Values from experiment

As measured, Sr(NO3)2 (298 K) is found to have a formation enthalpy of -976 kJ/mol.

ZnS (sphalerite) was studied experimentally, and its formation enthalpy equals -204 kJ/mol.

ZrC (cubic, 298 K) was studied experimentally, and its formation enthalpy equals -207 kJ/mol.

As measured, HgI2 (red, 298.15 K) is found to have a formation enthalpy of -105 kJ/mol.